Reported measurements

| composition | melting point [°C], measured |
|---|---|
| V2C | 2200 |
| EuI2 (EuI2 type, monoclinic) | 580 |